Measured properties

Q: What defect level above the valence band has been measured for GaAs (acceptor on As site, ground state, for Ge)?
A: 41.2 meV.

Task: give the experimental result for GaP (acceptor, Mn3+ (d4), for Mn).
Answer: defect level above the valence band 400 meV

Q: What defect level above the valence band has been measured for GaSb (double acceptor, deeper level, for native defect (Ga antisite or Ga vacancy-Ga antisite complex))?
A: 80 meV.

Q: What defect level above the valence band has been measured for CdSe (acceptor, for As)?
A: 750 meV.

Task: give the experimental result for ZnO (acceptor activation energy, for As).
Answer: defect level above the valence band 119 meV

Q: What defect level above the valence band has been measured for ZnSe (acceptor, approximate, for N)?
A: 112 meV.

Task: give the experimental result for Si (double acceptor, 0/- transition, thermal activation energy, for Zn).
Answer: defect level above the valence band 316 meV

Task: give the experimental result for SiC (R3m, 15R, acceptor, cubic site, for B).
Answer: defect level above the valence band 700 meV

Q: What defect level above the valence band has been measured for GaAs (film, hole trap, apparent activation energy with T^2 correction, Cr-diffused MOVPE, for Cr)?
A: 340 meV.

Q: What defect level above the valence band has been measured for GaAs (acceptor, for Ge)?
A: 41.2 meV.

Task: give the experimental result for Si (acceptor, ground-state ionization energy, for In).
Answer: defect level above the valence band 156.94 meV

Task: give the experimental result for GaP (acceptor, Co3+ (d6), for Co).
Answer: defect level above the valence band 410 meV

Task: give the experimental result for GaAs (acceptor, As site, optical, for Si).
Answer: defect level above the valence band 34.5 meV

Q: What defect level above the valence band has been measured for GaAs (acceptor, As site, low temperature, for Sn)?
A: 167 meV.

Task: give the experimental result for GaAs (acceptor, on As site, for C).
Answer: defect level above the valence band 27 meV

Q: What defect level above the valence band has been measured for GaAs (acceptor on As site, low concentration, for Si)?
A: 34.8 meV.

Q: What defect level above the valence band has been measured for SiC (P63mc, 4H, acceptor, cubic and hexagonal sites not distinguished, for B)?
A: 647 meV.

Task: give the experimental result for CdTe (acceptor on Cd site, 1s3/2 ground state, for Na).
Answer: defect level above the valence band 58.7 meV

Q: What defect level above the valence band has been measured for Ge (acceptor, optical ionisation energy, for Cu)?
A: 43.21 meV.

Q: What defect level above the valence band has been measured for Ge (singly ionized double acceptor, for Hg, 10 K)?
A: 230 meV.

Task: give the experimental result for GaAs (shallow acceptor, for Cd, 5 K).
Answer: defect level above the valence band 34.7 meV

Task: give the experimental result for CdS (acceptor, for Cu).
Answer: defect level above the valence band 1100 meV

Task: give the experimental result for ZnSe (film, acceptor, from zero-phonon donor-acceptor pair line, for As, 4.2 K).
Answer: defect level above the valence band 110 meV

Task: give the experimental result for InSb (acceptor, doubly ionized, for Ag).
Answer: defect level above the valence band 50 meV

Q: What defect level above the valence band has been measured for CuGaSe2 (shallow acceptor, for Cu vacancy)?
A: 60 meV.

Q: What defect level above the valence band has been measured for C (Fd-3m, diamond, acceptor, optical ionization energy, for B)?
A: 373 meV.

Task: give the experimental result for Si (acceptor, for In-C center (In-X)).
Answer: defect level above the valence band 111 meV

Task: give the experimental result for Si (acceptor, Al-doped Si, Poole-Frenkel corrected, assuming capture cross section varies as T^-2, for Cd-related centre Cd(Al1)).
Answer: defect level above the valence band 215 meV

Q: What defect level above the valence band has been measured for InP (acceptor, on P site, for Ge, 2 K)?
A: 210 meV.

Task: give the experimental result for GaP (acceptor, P site, low temperature, for C).
Answer: defect level above the valence band 54 meV

Task: give the experimental result for GaN (wurtzite, acceptor, for Mg).
Answer: defect level above the valence band 260 meV

Q: What defect level above the valence band has been measured for ZnTe (acceptor, for Na)?
A: 62.8 meV.